- MgCl2 (R-3m, chloromagnesite, 298.15 K): standard entropy (experimental) 21 cal/(mol K)